Experimental results

GaAs ((100) face, n-type, with Bi) by measurement -> Schottky barrier for electrons 0.77 eV
Ge (n-type, highest reported value, with W, 300 K) by measurement -> Schottky barrier for electrons 0.48 eV
Al2O3 (film, higher-barrier interface of Al-Al2O3-Al junction, thermally grown oxide, with Al) by measurement -> Schottky barrier for electrons 2.4 eV
CdTe (n-type, highest reported value, with Pd, 300 K) by measurement -> Schottky barrier for electrons 0.86 eV
SiC (P63mc, (0001) face, 6H, n-type, Si-face, as-deposited contact, with TaSi2) by measurement -> Schottky barrier for electrons 1.2 eV
GaAs ((100) face, n-type, with Au) by measurement -> Schottky barrier for electrons 0.9 eV
SiC (P63mc, 4H, Si-face, hydrogen-terminated before metallization, with Ti) by measurement -> Schottky barrier for electrons 1.09 eV
Si ((111) face, cleaved surface, 1 monolayer Ga coverage, with Ga, 298 K) by measurement -> Schottky barrier for electrons 0.78 eV
Si (lightly doped n-type, with V) by measurement -> Schottky barrier for electrons 0.55 eV
CdTe (low-resistivity n-type, with Cu) by measurement -> Schottky barrier for electrons 0.57 eV
GaAs ((110) face, after annealing, UHV-cleaved or air-cleaved surface, with Au) by measurement -> Schottky barrier for electrons 0.72 eV
Si (thick diode, with ErSi2) by measurement -> Schottky barrier for electrons 0.39 eV
InP (n-type, highest reported value, with Sn, 300 K) by measurement -> Schottky barrier for electrons 0.35 eV
CdTe (n-type, chemically etched surface slightly Te-deficient, with Au, 298 K) by measurement -> Schottky barrier for electrons 0.93 eV
ZnSe (n-type, with Cu, 300 K) by measurement -> Schottky barrier for electrons 1.1 eV
InP (vacuum-cleaved surface, with Ag, 298 K) by measurement -> Schottky barrier for electrons 0.57 eV
SiC (P63mc, (0001) face, 4H, laterally homogeneous, extrapolated to n=1, with Ni) by measurement -> Schottky barrier for electrons 1.57 eV
GaAs ((110) face, n-type, clean UHV-cleaved surface, after 370 C anneal, with Cr, C-V) by measurement -> Schottky barrier for electrons 0.74 eV
CdS (n-type, chemically prepared surface, with Au, 300 K) by measurement -> Schottky barrier for electrons 0.66 eV
GaAs ((100) face, epitaxial contact deposited at 350 C, annealed at about 580 C; approximate, with Sc0.32Er0.68As) by measurement -> Schottky barrier for electrons 1.03 eV
Si ((111) face, flat-band barrier, (7x7) reconstructed interface, with Ag, 298 K) by measurement -> Schottky barrier for electrons 0.71 eV
GaAs ((110) face, in situ cleaved, n-type, with Al) by measurement -> Schottky barrier for electrons 0.74 eV
Si (n-type Si, with NbSi2) by measurement -> Schottky barrier for electrons 0.63 eV
MoS2 (five layers thick, back-gated transistor contact, with Au) by measurement -> Schottky barrier for electrons 0.3 eV